Laboratory data

Task: give the experimental result for Ag3Sn (Ae type).
Answer: unit cell a = 2.99 Å, b = 5.14 Å, c = 4.77 Å

Task: give the experimental result for Mn0.33NbS2 (P6322, 293 K).
Answer: unit cell a = 5.785 Å, c = 12.638 Å

Q: What unit cell has been measured for Cs3CoCl5 (K3_1 type)?
A: a = 9.2 Å, c = 14.5 Å.

Q: What unit cell has been measured for Fe3.75Ni5.25S8 (Fm-3m, pentlandite, Co9S8 type, 298 K)?
A: a = 10.095 Å.

Q: What unit cell has been measured for Po (simple cubic)?
A: a = 3.36 Å.

Q: What unit cell has been measured for Pb2Bi2S5 (cosalite)?
A: b = 23.913 Å.

Task: give the experimental result for PuFe2 (Fd-3m, MgCu2 type).
Answer: unit cell a = 7.189 Å

Task: give the experimental result for EuAl1.6YbSi2.4O1.6N5.4 (hexagonal).
Answer: unit cell a = 6.053 Å, c = 9.796 Å

Q: What unit cell has been measured for (NH4)3ZrF7 (Fm-3m)?
A: a = 9.417 Å.

Q: What unit cell has been measured for Sm0.7Zr0.3Fe10Si2 (I4/mmm, powder, ThMn12 type, nominal composition)?
A: a = 8.407 Å, c = 4.748 Å.

Task: give the experimental result for MgNiZn (Fd-3m, Cu2Mg type (C15)).
Answer: unit cell a = 6.97 Å

Task: give the experimental result for Ba8Al15Si31 (Pm-3n, type I clathrate).
Answer: unit cell a = 10.632 Å

Q: What unit cell has been measured for Tl2(CrO4)3?
A: a = 12.869 Å, b = 8.716 Å, c = 8.699 Å.

Task: give the experimental result for Ba3GaSb3 (orthorhombic).
Answer: unit cell a = 14.117 Å, b = 21.167 Å, c = 7.128 Å

Task: give the experimental result for CoCr2O4 (spinel).
Answer: unit cell a = 8.332 Å

Q: What unit cell has been measured for RhSb3 (skutterudite, 298 K)?
A: a = 9.232 Å.

Q: What unit cell has been measured for TmCoGa5 (P4/mmm, HoCoGa5 type)?
A: a = 4.172 Å, c = 6.737 Å.

Q: What unit cell has been measured for YbNiGa (TiNiSi type)?
A: a = 6.719 Å, b = 4.228 Å, c = 7.278 Å.

Q: What unit cell has been measured for HIO3 (α, axes rearranged to IRE convention)?
A: a = 5.888 Å, b = 7.733 Å, c = 5.538 Å.

Q: What unit cell has been measured for MgSiO3 (R-3, ilmenite)?
A: a = 4.72 Å, c = 13.52 Å.

Task: give the experimental result for KAlF4 (H0_8).
Answer: unit cell a = 3.56 Å, c = 6.15 Å

Task: give the experimental result for Sr2NiWO6 (I4/m, powder, tetragonal double perovskite, nanocrystalline, 49 nm crystallites, 292 K).
Answer: unit cell a = 5.564 Å, c = 7.902 Å

Q: What unit cell has been measured for Yb0.9Fe4Sb12 (Im-3, filled skutterudite)?
A: a = 9.154 Å.

Q: What unit cell has been measured for TmBa2Cu3O7 (orthorhombic 123 structure, oxygen content 7-δ)?
A: a = 3.829 Å, b = 3.86 Å, c = 11.715 Å.

Q: What unit cell has been measured for Ca2.5Mg2V3O12 (Ia-3d, garnet, melt composition, average along fiber)?
A: a = 12.469 Å.

Q: What unit cell has been measured for LiLuO2 (I41/amd, tetragonal, α-LiFeO2 type)?
A: a = 4.37 Å, c = 9.95 Å.

Q: What unit cell has been measured for In0.5Lu0.5Fe2O4 (R-3m, (1,1)-type)?
A: a = 3.382 Å, c = 25.58 Å.

Task: give the experimental result for ZrNi2 (Fd-3m, C15).
Answer: unit cell a = 6.915 Å

Q: What unit cell has been measured for LiH (Fm-3m, NaCl type, 7Li isotope, 298 K)?
A: a = 4.083 Å.

Q: What unit cell has been measured for Sr(Co0.5W0.5)O3 (perovskite type, tetragonal)?
A: a = 7.89 Å, c = 7.98 Å.

Task: give the experimental result for NbSe2I2 (triclinic).
Answer: unit cell a = 7.207 Å, b = 7.757 Å, c = 7.06 Å

Task: give the experimental result for Ni3S4 (Fd-3m, polydymite).
Answer: unit cell a = 9.457 Å